Values from experiment

[measured] NaI (298 K): standard entropy = 98.5 J/(mol K)
[measured] HBO2 (298 K): standard entropy = 38 J/(mol K)
[measured] CeVO3 (298 K): standard entropy = 116.7 J/(mol K)
[measured] BaAl2O4 (298 K): standard entropy = 148.6 J/(mol K)
[measured] MnF2 (P42/mnm, rutile, 298 K): standard entropy = 93.2 J/(mol K)
[measured] AlN (P63mc, wurtzite, 298 K): standard entropy = 20 J/(mol K)
[measured] AlCl3(H2O)6 (trigonal, 298.15 K): standard entropy = 318 J/(mol K)
[measured] KMnO4 (298.15 K): standard entropy = 171.7 J/(mol K)
[measured] MgSeO3(H2O)6 (derived from Gibbs energy and enthalpy, 298.15 K): standard entropy = 328.46 J/(mol K)
[measured] CaSO4(H2O)0.5 (α, macrocrystalline): standard entropy = 130.5 J/(mol K)
[measured] Zn (298.15 K): standard entropy = 41.63 J/(mol K)
[measured] KAlSi3O8 (sanidine, 298.15 K): standard entropy = 229.16 J/(mol K)
[measured] HfC (cubic, 298 K): standard entropy = 39.5 J/(mol K)
[measured] CdI2 (α, hexagonal, 298 K): standard entropy = 161.1 J/(mol K)
[measured] HfO2 (298 K): standard entropy = 59 J/(mol K)
[measured] V (298.15 K): standard entropy = 28.91 J/(mol K)
[measured] As (α, grey, 298 K): standard entropy = 35 J/(mol K)
[measured] Li2SiO3 (orthorhombic): standard entropy = 76 J/(mol K)
[measured] VF4 (hexagonal): standard entropy = 123 J/(mol K)
[measured] CaAl2SiO6 (Ca-Tschermak, 298 K): standard entropy = 144.5 J/(mol K)
[measured] SrSO4 (celestite, 298.15 K): standard entropy = 118 J/(mol K)
[measured] HBO2 (β, monoclinic, 298 K): standard entropy = 38 J/(mol K)
[measured] BaS (298 K): standard entropy = 78 J/(mol K)
[measured] VO (face-centred cubic, 298 K): standard entropy = 38.91 J/(mol K)